Laboratory data

| formula | saturation magnetisation [T], experimental |
|---|---|
| MgFe2O4 (polycrystal, spinel, 293 K) | 0.107 |
| Mn2RuGa (film, L2_1, sputtered film on MgO (001), 300 K) | 0.093 |
| Fe2O3 (γ (maghemite)) | 0.503 |